Measurements on YMo6S7 (Chevrel) yield a superconducting temperature of 6.3 K.